Measured properties

composition	spin-orbit splitting of the valence band (lab-measured) [meV]
CuCl (F-43m, zincblende, magnitude; inverted order, Gamma7 above Gamma8)	69
ZnO (hexagonal, spin-orbit parameter, separate from crystal-field splitting)	-3.5
ZnO (P63mc, wurtzite, 6 K)	-3.5
GaN (F-43m, film, zincblende, from free-exciton splitting, nearly unstrained layer on 3C-SiC, 5 K)	20
CuI (F-43m, zincblende, 4 K)	640